Laboratory data

Cr (bcc, amplitude of incommensurate spin density wave, for Cr) by measurement -> ordered moment 0.62 μB
TbCo4B (1b site, for Tb, 4.5 K) by measurement -> ordered moment 7.4 μB
Fe3Si (Fm-3m, DO3, A,C site, for Fe) by measurement -> ordered moment 1.4 μB
Co2MnSn (Heusler, for Co) by measurement -> ordered moment 0.75 μB
FePt0.5Ir0.5 (powder, for Fe) by measurement -> ordered moment 3 μB
Ho (P63/mmc, hcp, ferromagnetic component of conical structure, below 20 K, for Ho, along c) by measurement -> ordered moment 1.7 μB
AgCrSe2 (for Cr) by measurement -> ordered moment 2.7 μB
DyCrO3 (Pnma, for Cr, 1.5 K) by measurement -> ordered moment 2.8 μB
MnSeO4 (CuSO4 type, for Mn) by measurement -> ordered moment 5 μB
Th2Fe17N2.4 (18f site, for Fe, 85 K) by measurement -> ordered moment 2.2 μB
Pr2Fe14B (P42/mnm, 16k1 site, for Fe, 77 K) by measurement -> ordered moment 2.6 μB
Mn (I-43m, α, approximate average per atom, for Mn) by measurement -> ordered moment 0.5 μB
CoPd (for Pd) by measurement -> ordered moment 0.35 μB
Pr3Co11B4 (P6/mmm, 6i site, for Co, 2 K) by measurement -> ordered moment 0.9 μB
MnFe2O4 (Fd-3m, spinel, tetrahedral A-site average, about 81% Mn, rest Fe, for Mn, 4.2 K) by measurement -> ordered moment 4.6 μB
Sr2FeO3 (for Fe) by measurement -> ordered moment 3.1 μB
CoSO4 (Cmcm, α, for Co, 4.2 K) by measurement -> ordered moment 3.3 μB
Ni52Mn26Ga22 (Fm-3m, L2_1, Mn on Mn site, austenite close below Curie temperature, 2 T, for Mn) by measurement -> ordered moment 1.3 μB
NiO (spin plus orbital, extrapolated to Q = 0, for Ni, 300 K) by measurement -> ordered moment 2.2 μB
NaVSe2 (powder, monoclinic, distorted type II, for V, along b) by measurement -> ordered moment 0.9 μB
Nd2Co7B3 (P6/mmm, 1b site, for Nd, 2 K) by measurement -> ordered moment 1.1 μB
Pr2Fe14B (4e site, for Fe, 77 K) by measurement -> ordered moment 1.7 μB
V2O3 (low-temperature insulating, approximate, antiferromagnetic phase, for V) by measurement -> ordered moment 1.2 μB
Mn (α, site III1, noncollinear antiferromagnetic state, Freeman-Watson form factor, for Mn) by measurement -> ordered moment 0.74 μB
Er (for Er, 4.2 K) by measurement -> ordered moment 9 μB
Nd (hexagonal, Nd1 site, sinusoidal structure, for Nd) by measurement -> ordered moment 2.3 μB
CrSb (P63/mmc, B8_1 (NiAs type), given as 2S, below Neel point, for Cr) by measurement -> ordered moment 2.7 μB
RbMnF4 (powder, for Mn, 1.5 K) by measurement -> ordered moment 2.5 μB
TbAs (rock salt, for Tb) by measurement -> ordered moment 7.7 μB